Experimental results

Researchers measured SnTe (8e+20 carriers per cm³, p-type, degenerate, tunnelling, 300 K) and found that its band gap is 0.2 eV.
Researchers measured Mg2Ge (Fm-3m) and found that its band gap is 0.57 eV.
When PbSe (film, direct) is measured, the band gap is 0.25 eV.
When LaMnO3 (approximate, p-type) is measured, the band gap is 1.1 eV.